CeRh2Si2 has a band gap of 0 eV. It is a metal.

CeRu4As12 has a band gap of around 0.1 eV.

CeMg has no band gap: it is a metal.

CsCdTbSe3 is a semiconductor with a band gap of 2.67 eV.